Experimental results

According to lab measurements, FeSiO3 (orthopyroxene, 298 K) has a shear modulus of 55 GPa.

According to lab measurements, Bi (single-crystal shear on (111) glide plane along glide direction, rhombohedral indices, along [10-1]) has a shear modulus of 9.5 GPa.